Experimental results

NaBr by measurement -> Debye temperature 238 K
ZrC (per gram-atom of alloy, calorimetric) by measurement -> Debye temperature 649 K
Li by measurement -> Debye temperature 343 K
Ba8Al8Ge38 (clathrate, resistivity) by measurement -> Debye temperature 330 K
Pd2Si (from fit to resistivity curve, along a, resistivity) by measurement -> Debye temperature 168 K
Ce (low-temperature limit, calorimetric) by measurement -> Debye temperature 179 K
La0.48Y0.52 (R-3m, α-Sm type) by measurement -> Debye temperature 192 K
Al (from isotropic elastic constants, elastic, 290 K) by measurement -> Debye temperature 402 K